[measured] Mn3Al2Si3O12 (Ia-3d, spessartine garnet, shorter of two distances, 8-fold site, for Mn-O): bond length = 2.245 Å